Reported measurements

ZnSe (film, buffer layer, same as bulk) by measurement -> zone-centre LO phonon 251.5 cm⁻¹
AlN (film, h-AlN, A1, nanocrystalline film deposited at 450 C) by measurement -> zone-centre LO phonon 885 cm⁻¹
Ga0.47In0.53As (GaAs-like mode, epitaxial layer) by measurement -> zone-centre LO phonon 272 cm⁻¹
CdS (F-43m, zincblende, 77 K) by measurement -> zone-centre LO phonon 302.2 cm⁻¹
AlN (P63mc, film, wurtzite, A1, heteroepitaxial, residual stress) by measurement -> zone-centre LO phonon 890 cm⁻¹
ScN (film) by measurement -> zone-centre LO phonon 677 cm⁻¹
CdTe (F-43m, sphalerite) by measurement -> zone-centre LO phonon 171 cm⁻¹
Ga0.508In0.492P (film, InP-like mode, partially ordered alloy, 298 K) by measurement -> zone-centre LO phonon 363.1 cm⁻¹